[measured] Pt3Al: melting point = 1556 °C
[measured] Al6Mn (Cmcm, orthorhombic, incongruent, peritectic): melting point = 710 °C
[measured] NbO (fcc): melting point = 1945 °C
[measured] Au0.622Ag0.378 (solidus temperature): melting point = 1029 °C